Experiment gives CoAs3 (longer side of rectangular As4 group, for As-As) a bond length of 2.57 Å.

Experiments find that (NH4)3ZrF7 (cubic, average, dynamically disordered anion, apparently too short, for Zr-F) has a bond length of 2.02 Å.

Experiment gives Nb6Cl15 (bridging Cl, for Nb-Cl) a bond length of 2.41 Å.

Experiments find that Xe (solid, for Xe-Xe) has a bond length of 4.335 Å.

Experiments find that VSe (P63/mmc, NiAs type, for V-Se) has a bond length of 2.58 Å.

Experiments find that Ca7Si16O38(OH)2 (K-phase, average over Ca coordination polyhedra, for Ca-O) has a bond length of 2.427 Å.

Experiment gives KIO2F2 (Pca21, for I-F) a bond length of 1.95 Å.

Experiment gives NaV2O4F (V-O3 bond, for V-O) a bond length of 1.83 Å.

Experiment gives CaSrSi4 (P-3m1, for Si-Si) a bond length of 2.36 Å.

Experiments find that (NH4)3PCr4O16 (R3m, for P-O) has a bond length of 1.49 Å.

Experiments find that Hg2(BrO3)2 (for Hg-O) has a bond length of 2.16 Å.

Experiments find that Pb (ccp, for Pb-Pb) has a bond length of 3.49 Å.

Experiment gives (NH4)2TeO2(OH)4 (Te-O, oxygen without H, for Te-O) a bond length of 1.87 Å.

Experiment gives MnBr2(H2O)2 (C2/m, CoCl2·2H2O type, monoclinic, longer of two Mn-Br distances in chain, for Mn-Br, 298 K) a bond length of 2.741 Å.

Experiments find that Na3ZrF7 (I4/mmm, α-Na3UF7 type, for Zr-F) has a bond length of 2.28 Å.

Experiment gives Ne (fcc, for Ne-Ne) a bond length of 3.13 Å.

Experiments find that Cs3Mo2Cl9 (terminal halogen, for Mo-Cl) has a bond length of 2.384 Å.

Experiment gives Na2AlH3(P2O7)2 (shortest metal-oxygen distance, for Al-O) a bond length of 1.855 Å.

Experiments find that NbSe3 (chain I, intermediate Se-Se pairing, for Se-Se) has a bond length of 2.49 Å.

Experiment gives B13C2 (within CBC chain, for B-C) a bond length of 1.429 Å.

Experiments find that NaMnCl3 (R-3, ilmenite type, shortest of the Na-Cl distances, for Na-Cl) has a bond length of 2.719 Å.

Experiments find that Cs2CrCl5(H2O)4 (C2/m, for Cr-O) has a bond length of 1.925 Å.

Experiments find that NiSeO4 (mean over SeO4 tetrahedron, for Se-O) has a bond length of 1.67 Å.

Experiment gives CdCe (CsCl type, for Cd-Ce) a bond length of 3.35 Å.